Experiment gives Pb (from Nernst-Lindemann heat-capacity formula, not Debye function, calorimetric) a Debye temperature of 92 K.

Experiment gives Au (from heat capacity at T near the Debye temperature, calorimetric) a Debye temperature of 180 K.

Experiments find that Ar (solid, fitted to heat capacity near half the Dulong-Petit value, calorimetric) has a Debye temperature of 85 K.

Experiment gives Mg (hexagonal, mean characteristic temperature) a Debye temperature of 333 K.

Experiment gives Cu (fit to specific heat near half the Debye temperature, calorimetric) a Debye temperature of 315 K.

Experiment gives Ba8Rh2.4Si43.6 (type-I clathrate, diffraction) a Debye temperature of 508 K.

Experiment gives NH4Cl (solid, counted per ion, not per atom, elastic) a Debye temperature of 278 K.

Experiment gives Eu (bcc, calorimetric, 0 K) a Debye temperature of 127 K.

Experiment gives B (limit T to 0 K, calorimetric) a Debye temperature of 1480 K.

Experiment gives Ne (solid) a Debye temperature of 74.4 K.

Experiment gives Rb (from T^3 range at low temperature, calorimetric) a Debye temperature of 56 K.

Experiment gives Sr60Mg18Zn22 (amorphous, elastic) a Debye temperature of 156 K.

Experiment gives Cu (calorimetric) a Debye temperature of 347 K.

Experiments find that AgBr (from heat capacity near T = half theta, calorimetric) has a Debye temperature of 140 K.

Experiment gives Ba8Zn7Si39 (type-I clathrate, diffraction) a Debye temperature of 455 K.

Experiment gives Zr (from heat capacity at T near half the Debye temperature, calorimetric) a Debye temperature of 240 K.